Reported measurements

## Bi2Te3
Experimental results
microindentation hardness: 64 kgf/mm²

## TiO2
Experimental results
microindentation hardness: 624 kgf/mm²

## SrAl4
Experimental results
microindentation hardness: 160 kgf/mm²

## Mg2Sn
Experimental results
microindentation hardness: 138 kgf/mm²